compound, source, Curie-Weiss temperature [K]
"Co2SnO4 (Fd-3m, spinel, fit 190-1200 K)", lab-measured, -180.7
ScFe6Ge6, lab-measured, 159